Reported measurements

In the laboratory, BeO (hexagonal, along c) shows a linear thermal expansion coefficient of 7.47 10⁻⁶/K.
According to lab measurements, CoF2 (P42/mnm, rutile, in the basal plane, 803 K) has a linear thermal expansion coefficient of 15.8 10⁻⁶/K.
In the laboratory, Er (averaged over directions, 100 K) shows a linear thermal expansion coefficient of 7.1 10⁻⁶/K.
In the laboratory, SiO2 (amorphous, 293 to 373 K) shows a linear thermal expansion coefficient of 0.54 10⁻⁶/K.
According to lab measurements, BeO (ceramic, 99.5% BeO, density 2.85 g/cm3, 298 K) has a linear thermal expansion coefficient of 7 10⁻⁶/K.
According to lab measurements, Cu (mean from 0 °C, 273.15 to 373.15 K) has a linear thermal expansion coefficient of 16.5 10⁻⁶/K.
In the laboratory, LiBr (Fm-3m, rock-salt) shows a linear thermal expansion coefficient of 49 10⁻⁶/K.
In the laboratory, Be3Al2Si6O18 (emerald, in the basal plane, 273 to 358 K) shows a linear thermal expansion coefficient of 1 10⁻⁶/K.
According to lab measurements, Al (773 K) has a linear thermal expansion coefficient of 31.1 10⁻⁶/K.
In the laboratory, BN (film, CVD, 293 to 673 K) shows a linear thermal expansion coefficient of 1 10⁻⁶/K.
According to lab measurements, Si3N4 (P31c, α, bulk, 298 to 1773 K) has a linear thermal expansion coefficient of 3.66 10⁻⁶/K.
According to lab measurements, ThO2 (298 to 1773 K) has a linear thermal expansion coefficient of 10.17 10⁻⁶/K.